{"formula": "BiOCl (powder, 2p1/2, for Cl)", "source": "experimental", "core-level binding energy [eV]": 199.5}
{"formula": "Bi0.9Ho0.1FeO3 (film, 2p3/2, fitted Fe3+ component, for Fe, 298 K)", "source": "experimental", "core-level binding energy [eV]": 711.87}